Measured properties

- Cr2O3 (for Cr, 1313 to 1823 K): Frenkel pair formation energy (measured) 3.9 eV
- CaF2 (fluorite, for F): Frenkel pair formation energy (measured) 2.8 eV
- Fe (α, after electron irradiation, from stored energy per resistivity recovery, for Fe): Frenkel pair formation energy (measured) 6.6 eV
- ZnSb (assuming all carrier change is from Frenkel pairs, for Zn): Frenkel pair formation energy (measured) 0.5 eV
- UO2 (Fm-3m, fluorite, derived from diffusion activation enthalpies, entropy neglected, for O): Frenkel pair formation energy (measured) 3.1 eV
- AgCl (formation enthalpy, for Ag): Frenkel pair formation energy (measured) 1.49 eV
- CuCl (γ, cation Frenkel, for Cu): Frenkel pair formation energy (measured) 1.11 eV
- AgBr (cation Frenkel defect, for Ag): Frenkel pair formation energy (measured) 1.1 eV
- Al (after electron irradiation, from stored energy per resistivity recovery, for Al): Frenkel pair formation energy (measured) 3.7 eV
- PbF2 (Fm-3m, β, anion Frenkel pair, for F): Frenkel pair formation energy (measured) 1.07 eV
- UO2 (for O): Frenkel pair formation energy (measured) 4.6 eV
- SrF2 (Fm-3m, CaF2 type, for F): Frenkel pair formation energy (measured) 2.5 eV
- AgCl (for Ag): Frenkel pair formation energy (measured) 1.45 eV
- SrF2 (Fm-3m, fluorite, anion Frenkel, for F): Frenkel pair formation energy (measured) 2.3 eV
- AgBr (cation Frenkel pair, for Ag): Frenkel pair formation energy (measured) 1.1 eV
- CaF2 (anion Frenkel, for F): Frenkel pair formation energy (measured) 2.7 eV